{"formula": "Fe2TiO5 (pseudobrookite, Cmcm setting, along c, 293 to 1293 K)", "source": "measured", "linear thermal expansion coefficient [10⁻⁶/K]": 16}
{"formula": "Al2TiO5 (298 to 1273 K)", "source": "measured", "linear thermal expansion coefficient [10⁻⁶/K]": 9.5}
{"formula": "Mg2Al4Si5O18 (stuffed β-quartz solid solution, mean value, metastable phase crystallized from glass, 298 to 1143 K)", "source": "measured", "linear thermal expansion coefficient [10⁻⁶/K]": 4.7}
{"formula": "BeO (293 to 1273 K)", "source": "measured", "linear thermal expansion coefficient [10⁻⁶/K]": 9.1}
{"formula": "LiI (200 to 300 K)", "source": "measured", "linear thermal expansion coefficient [10⁻⁶/K]": 56}
{"formula": "KNO3 (I, along trigonal axis, along [111], 398 K)", "source": "measured", "linear thermal expansion coefficient [10⁻⁶/K]": 315}
{"formula": "CaCO3 (R-3c, calcite type, in the basal plane, 298 K)", "source": "measured", "linear thermal expansion coefficient [10⁻⁶/K]": -3.7}
{"formula": "NaAlSi3O8 (albite)", "source": "measured", "linear thermal expansion coefficient [10⁻⁶/K]": 4.6}
{"formula": "B2O3 (amorphous, 298 K)", "source": "measured", "linear thermal expansion coefficient [10⁻⁶/K]": 16}
{"formula": "Ta2AlC (average over a and c axes)", "source": "measured", "linear thermal expansion coefficient [10⁻⁶/K]": 8.3}
{"formula": "BN (cubic, 300 K)", "source": "measured", "linear thermal expansion coefficient [10⁻⁶/K]": 1.2}
{"formula": "Si3N4 (ceramic)", "source": "measured", "linear thermal expansion coefficient [10⁻⁶/K]": 4}
{"formula": "Ge (n-type)", "source": "measured", "linear thermal expansion coefficient [10⁻⁶/K]": 5.8}
{"formula": "SiC (ceramic, beta, sintered with B and C, near full density, 298 to 773 K)", "source": "measured", "linear thermal expansion coefficient [10⁻⁶/K]": 4}
{"formula": "BaZr0.7Ce0.2Y0.1O3 (oxygen-deficient, dry Ar, cooling 1 K/min, 1023 to 1273 K)", "source": "measured", "linear thermal expansion coefficient [10⁻⁶/K]": 9.3}
{"formula": "Pr0.7Sr0.3Co0.2Fe0.6Al0.2O3 (ceramic, orthorhombic perovskite, in air, oxygen content 3-delta, 373 to 973 K)", "source": "measured", "linear thermal expansion coefficient [10⁻⁶/K]": 14}
{"formula": "Ti (298 to 373 K)", "source": "measured", "linear thermal expansion coefficient [10⁻⁶/K]": 8.8}
{"formula": "Sm (along c, 293 K)", "source": "measured", "linear thermal expansion coefficient [10⁻⁶/K]": 19}
{"formula": "SiC (ceramic, hot-pressed, mean over range, 300 to 1260 K)", "source": "measured", "linear thermal expansion coefficient [10⁻⁶/K]": 4.7}
{"formula": "C (diamond, 100 K)", "source": "measured", "linear thermal expansion coefficient [10⁻⁶/K]": 0.05}
{"formula": "W (bcc, worked, 273 to 773 K)", "source": "measured", "linear thermal expansion coefficient [10⁻⁶/K]": 5}
{"formula": "MgO (mean linear coefficient, 273 to 1273 K)", "source": "measured", "linear thermal expansion coefficient [10⁻⁶/K]": 14}
{"formula": "BeO (ceramic, 293 to 473 K)", "source": "measured", "linear thermal expansion coefficient [10⁻⁶/K]": 6}
{"formula": "U0.927Gd0.073O1.964 (ceramic, UO2 with 5 wt% Gd2O3, 298 to 1873 K)", "source": "measured", "linear thermal expansion coefficient [10⁻⁶/K]": 12}
{"formula": "Fe (electrolytic iron, mean from 0 C, 273 to 373 K)", "source": "measured", "linear thermal expansion coefficient [10⁻⁶/K]": 12}
{"formula": "Ta (polycrystal, 99.96% purity, 293 K)", "source": "measured", "linear thermal expansion coefficient [10⁻⁶/K]": 6.5}
{"formula": "La2Fe14B (P42/mnm, mean linear, from Curie temperature to 1000 K)", "source": "measured", "linear thermal expansion coefficient [10⁻⁶/K]": 16}
{"formula": "Ru (in the basal plane, 623 K)", "source": "measured", "linear thermal expansion coefficient [10⁻⁶/K]": 6.8}
{"formula": "Pu (293 K)", "source": "measured", "linear thermal expansion coefficient [10⁻⁶/K]": 55}
{"formula": "CaYAlO4 (Nd-doped, along c, 298 K)", "source": "measured", "linear thermal expansion coefficient [10⁻⁶/K]": 16}
{"formula": "Na8(Al6Si6O24)Cl2 (sodalite, cubic, 473 to 773 K)", "source": "measured", "linear thermal expansion coefficient [10⁻⁶/K]": 15}
{"formula": "YBa2Cu3O7 (oxygen content 7-x, along b)", "source": "measured", "linear thermal expansion coefficient [10⁻⁶/K]": 12}